| Crystal | Energy gap (eV) |
|---|---|
| La₅Ti₂CuS₅O₇ | 1.9 |
| BeS | 5.5 |